Measured properties

Ca2SiO2(OH)3F (at 589 nm, bultfonteinite, middle principal value) was studied experimentally, and its refractive index equals 1.6.
As measured, GaAs (at 1250 nm, cubic, -43m) is found to have a refractive index of 3.4.
As measured, Li3TiCl6 (least principal value) is found to have a refractive index of 1.8.
Nd2(SO4)3(H2O)8 (at 589 nm, middle principal value) was studied experimentally, and its refractive index equals 1.6.
As measured, Al2O3 (R-3c, at 589 nm, corundum, natural yellow sapphire, Ceylon, along c) is found to have a refractive index of 1.8.
As measured, PbSO4 (Pnma, at 589 nm, anglesite, least principal value) is found to have a refractive index of 1.9.
CdS (P63mc, at 625 nm, hexagonal (greenockite), along c) was studied experimentally, and its refractive index equals 2.5.
As measured, NaIO3 (Pnma, at 589 nm, orthorhombic, least principal value) is found to have a refractive index of 1.6.
As measured, CsCl (long-wavelength limit, n infinity; eightfold-coordinated structure) is found to have a refractive index of 1.6.
Mg6Si4O10(OH)8 (C2/m, at 589 nm, antigorite, middle principal value) was studied experimentally, and its refractive index equals 1.6.
ZnTe (at 633 nm) was studied experimentally, and its refractive index equals 3.
Zn(OH)2 (at 589 nm, greatest principal value) was studied experimentally, and its refractive index equals 1.6.